Measured properties

| formula | bond length [Å], experimental |
|---|---|
| MnAlF5 (Ama2, to F(2) site, for Al-F) | 1.92 |
| Pd78Si22 (amorphous, glass, 22.1 at% Si, for Pd-Pd) | 2.81 |
| Ti (Im-3m, β, bcc, for Ti-Ti) | 2.875 |
| Hg2(NO3)2(H2O)2 (for Hg-O) | 2.15 |
| AlMg3Pt2 (Fd-3m, ordered NiTi2 type, for Al-Mg) | 2.967 |
| MoOCl3 (P21/c, monoclinic, shortest Mo-O, for Mo-O) | 1.63 |
| NaI (solid compared with melt, probably near melting point, for Na-I) | 3.35 |
| CaAl2Si2O8 (P-1, anorthite, mean of T1mzo site, for Si-O) | 1.608 |